Measured properties

formula	optical gap (measured) [eV]
Li0.02Ni0.98O (Fm-3m, film, rock-salt, 2% Li-doped NiO, sprayed, most annealed, Burstein-Moss shifted)	3.21
C0.9594B0.0213O0.0193 (amorphous, film, ta-C:B, E04 gap, 2.13 at% B, optical absorption)	2.01
InSb (linear extrapolation to 0 K, approximate, 0 K)	0.23
CsAgCl2 (powder, indirect, microcrystals grown with NaCl additive (Na/Ag = 0.5), Tauc plot)	4.38
NaTaO3 (powder, perovskite, direct; as hydrothermally synthesized at 180 C, slightly off stoichiometry, Tauc plot)	3.9
V2O5 (film, direct allowed fit, mostly amorphous sputtered film, Tauc plot)	2.81
BN (amorphous, film, vitreous film, optical measurement, 300 K)	3.8
SbSI (approximate, intrinsic absorption edge)	2.0